Experimental results

Na2B18Se16 (P-3, average, bridging Se, BSe3 unit, for B-Se, 298 K) | experimental | bond length 1.924 Å
Gd4.67(SiO4)3O (P63/m, apatite type, P63/m, average over 9-coordinate Gd2 site, for Gd-O) | experimental | bond length 2.53 Å
AcOF (Fm-3m, fluorite, for Ac-(O,F)) | experimental | bond length 2.57 Å
Na1.67Mg0.67Al10.33O17 (β″-alumina, Al(2)-O(2), tetrahedral site partly occupied by Mg, for Al-O) | experimental | bond length 1.842 Å
Cd (distorted hcp, for Cd-Cd) | experimental | bond length 2.98 Å
Sr2CuF6 (P-4b2, powder, Cu(2) site, for Cu-F) | experimental | bond length 1.82 Å
InSe (R3m, γ, for In-Se) | experimental | bond length 2.65 Å
Sn (tetrahedral form, for Sn-Sn) | experimental | bond length 2.8 Å
LiAlSiO4 (β-eucryptite, average apparent distance, for Si-O, 298 K) | experimental | bond length 1.616 Å
Zr3Al (Pm-3m, L1_2, for Zr-Zr) | experimental | bond length 3.092 Å
Mn0.97Fe0.03CoSi (Pnma, powder, TiNiSi type, d2, one of two nearest Mn-Mn distances, for Mn-Mn, 298 K) | experimental | bond length 3.07 Å
Os (for Os-Os) | experimental | bond length 2.67 Å
CaTiSiO5 (sphene, mean of 6 bonds, for Ti-O) | experimental | bond length 1.956 Å
Ca3SiO4Cl2 (P21/c, shortest of four Si-O bonds in the tetrahedron, for Si-O) | experimental | bond length 1.62 Å
La (for La-La) | experimental | bond length 3.739 Å
Na1.72Al10.66Li0.30O17 (R-3m, beta″ alumina, mean, tetrahedral Al(3) spacer site, for Al-O) | experimental | bond length 1.74 Å